{"formula": "Cu (annealed, over 99.90% pure, 293 K)", "source": "lab-measured", "thermal conductivity [W/(m K)]": 386}
{"formula": "In4Se2.35 (lattice part, n-type, Bridgman-grown, approximate, 660 K)", "source": "lab-measured", "thermal conductivity [W/(m K)]": 0.7}
{"formula": "Mo (293 to 373 K)", "source": "lab-measured", "thermal conductivity [W/(m K)]": 142}
{"formula": "SiC (polycrystal, CVD material)", "source": "lab-measured", "thermal conductivity [W/(m K)]": 146}
{"formula": "Cs (200 K)", "source": "lab-measured", "thermal conductivity [W/(m K)]": 36.8}
{"formula": "Al2O3 (ceramic, nominally 99.5% pure, 673 K)", "source": "lab-measured", "thermal conductivity [W/(m K)]": 11.7}
{"formula": "Bi (solid at the melting point, 545 K)", "source": "lab-measured", "thermal conductivity [W/(m K)]": 7.6}
{"formula": "Ru (along c, 1200 K)", "source": "lab-measured", "thermal conductivity [W/(m K)]": 101}
{"formula": "Mg2SiO4 (ceramic, forsterite, corrected to zero porosity, 673 K)", "source": "lab-measured", "thermal conductivity [W/(m K)]": 3.58}
{"formula": "CrSi (1000 K)", "source": "lab-measured", "thermal conductivity [W/(m K)]": 18.4}
{"formula": "Ti3SiC2 (312 MAX phase, 1300 K)", "source": "lab-measured", "thermal conductivity [W/(m K)]": 33}
{"formula": "BN (2111 K)", "source": "lab-measured", "thermal conductivity [W/(m K)]": 18.5}
{"formula": "Al2O3 (sapphire, along a, 311 K)", "source": "lab-measured", "thermal conductivity [W/(m K)]": 32.4}
{"formula": "Si3N4 (ceramic, approximate value, 298 K)", "source": "lab-measured", "thermal conductivity [W/(m K)]": 32}
{"formula": "CeB6 (ceramic, total, hot-pressed, 298 K)", "source": "lab-measured", "thermal conductivity [W/(m K)]": 33.9}
{"formula": "Pb (approximate, building-grade material)", "source": "lab-measured", "thermal conductivity [W/(m K)]": 35}
{"formula": "Pb (chemical lead, 298 K)", "source": "lab-measured", "thermal conductivity [W/(m K)]": 35}
{"formula": "Ti0.267Zr0.267Hf0.267V0.1Ta0.1CoSb (polycrystal, half-Heusler, lattice part, n-type, approximate, 923 K)", "source": "lab-measured", "thermal conductivity [W/(m K)]": 3}
{"formula": "Cu (293 K)", "source": "lab-measured", "thermal conductivity [W/(m K)]": 383.8}
{"formula": "Ni0.889Cr0.111 (composition converted from weight %, 673.15 K)", "source": "lab-measured", "thermal conductivity [W/(m K)]": 24.656}
{"formula": "(Zr0.5Hf0.5)0.5Ti0.5NiSn0.998Sb0.002 (F-43m, half-Heusler, 298 K)", "source": "lab-measured", "thermal conductivity [W/(m K)]": 2.9}
{"formula": "Cu (fcc)", "source": "lab-measured", "thermal conductivity [W/(m K)]": 393.6}
{"formula": "Nd2S3 (α, 300 K)", "source": "lab-measured", "thermal conductivity [W/(m K)]": 2.26}
{"formula": "SiO2 (quartz, along c, 273 K)", "source": "lab-measured", "thermal conductivity [W/(m K)]": 11.39}
{"formula": "Sn (293 K)", "source": "lab-measured", "thermal conductivity [W/(m K)]": 64.1}
{"formula": "MgAl2O4 (Fd-3m, spinel, 366.5 K)", "source": "lab-measured", "thermal conductivity [W/(m K)]": 10.7}
{"formula": "CaCl2(H2O)6", "source": "lab-measured", "thermal conductivity [W/(m K)]": 1.1}
{"formula": "Al (273 K)", "source": "lab-measured", "thermal conductivity [W/(m K)]": 231}
{"formula": "S (amorphous, 200 K)", "source": "lab-measured", "thermal conductivity [W/(m K)]": 0.185}
{"formula": "PbS (1.5e+17 carriers per cm³, natural sample, carriers at 300 K, 300 K)", "source": "lab-measured", "thermal conductivity [W/(m K)]": 2.6}
{"formula": "Au (266 to 373 K)", "source": "lab-measured", "thermal conductivity [W/(m K)]": 298}
{"formula": "Mo (100 K)", "source": "lab-measured", "thermal conductivity [W/(m K)]": 180}